Some typical values of the bandgap are 2.2 eV for NiMoO₄ (C2/m), 0 eV for Mo₃C₂, 1.9 eV for Zn₂Mo₃O₈ and 0 eV for In₂Mo₆Te₆.